Task: give the experimental result for Ni (at 1000 nm, 298 K).
Answer: extinction coefficient 5.0575

Task: give the experimental result for Ti5Si4 (film, at 532 nm, 298 K).
Answer: extinction coefficient 2.2

Q: What extinction coefficient has been measured for Co (film, at 633 nm, hexagonal)?
A: 4.

Task: give the experimental result for Sb (at 488 nm).
Answer: extinction coefficient 4

Task: give the experimental result for Cu0.5Co0.5Fe2O4 (ceramic, averaged over 0.2 to 1 THz, copper-rich regions between grains).
Answer: extinction coefficient 0.06

Task: give the experimental result for Ag (film, at 550 nm, wavelength approximate).
Answer: extinction coefficient 3.32

Q: What extinction coefficient has been measured for Rh (at 600 nm, bulk)?
A: 4.62.

Q: What extinction coefficient has been measured for C (amorphous, film, at 632 nm, diamond-like carbon, laser-ablated from graphite, 308 nm, 3e8 W/cm2)?
A: 0.042.